Measured properties

- Cu (300 K): thermal conductivity (measured) 368.5 W/(m K)
- Zn (99.99% pure): thermal conductivity (measured) 113 W/(m K)
- Ce3S4 (293 K): thermal conductivity (measured) 3.49 W/(m K)
- Gd2Zr2O7 (ceramic, pyrochlore, approximate value, 973 K): thermal conductivity (measured) 1.6 W/(m K)